## SiC (F-43m, 3C, density-of-states, all three valleys)
Measured results
electron mass: 0.72 m_e

## SnO2 (film, 6e+20 carriers per cm³, 3 mol% Sb-doped, nonparabolic band)
Measured results
electron mass: 0.29 m_e

## PbTe (lightly doped, 300 K)
Measured results
electron mass: 0.22 m_e

## Sn (Fd-3m, α, diamond)
Measured results
electron mass: 0.02 m_e

## MoSe2 (monolayer)
Measured results
electron mass: 0.8 m_e

## CdS (hexagonal, from low-temperature measurements)
Measured results
electron mass: 0.21 m_e

## PbSe (density-of-states)
Measured results
electron mass: 0.3 m_e

## Nd3Te4 (298 K)
Measured results
electron mass: 2 m_e

## CdS (apparent polaron cyclotron mass, H perpendicular to c, photon energy 0.289 meV, 1.3 K)
Measured results
electron mass: 0.162 m_e

## BaSnO3 (Pm-3m, film, 1.6e+19 carriers per cm³, cubic perovskite, at or below this carrier density)
Measured results
electron mass: 0.19 m_e

## CdTe
Measured results
electron mass: 0.089 m_e

## Ge (conductivity (mobility) mass)
Measured results
electron mass: 0.12 m_e

## ZnO (hexagonal, 300 K)
Measured results
electron mass: 0.27 m_e

## Ge (heavily Sb-doped n-type)
Measured results
electron mass: 0.14 m_e

## InSb (conduction band minimum at k=0)
Measured results
electron mass: 0.014 m_e

## InP (F-43m, zincblende)
Measured results
electron mass: 0.072 m_e

## Si (density-of-states (averaged over bands))
Measured results
electron mass: 1.1 m_e

## GaN (P63mc, wurtzite, density-of-states, 77 K)
Measured results
electron mass: 0.19 m_e

## InAs (at zone centre, band edge)
Measured results
electron mass: 0.023 m_e

## InAs (150 K)
Measured results
electron mass: 0.0231 m_e

## Mg2Si0.4Sn0.6 (polycrystal, 1.7e+20 carriers per cm³, density-of-states, converged bands, Sb-doped x=0.009, 298 K)
Measured results
electron mass: 1.51 m_e

## SiC (lightly doped, 300 K)
Measured results
electron mass: 0.6 m_e

## CdSe
Measured results
electron mass: 0.12 m_e

## Ge (conductivity average)
Measured results
electron mass: 0.12 m_e

## Ge (transverse)
Measured results
electron mass: 0.08 m_e

## InSb (F-43m, sphalerite)
Measured results
electron mass: 0.013 m_e

## GaAs (band edge, 300 K)
Measured results
electron mass: 0.0632 m_e

## GaSb (4.2 K)
Measured results
electron mass: 0.0412 m_e

## Si (Fd-3m, diamond, mean over crystallographic directions)
Measured results
electron mass: 0.26 m_e

## GaN (average over x, y, z directions, 300 K)
Measured results
electron mass: 0.19 m_e

## SiC (F-43m, 3C, transverse)
Measured results
electron mass: 0.247 m_e

## HgSe
Measured results
electron mass: 0.05 m_e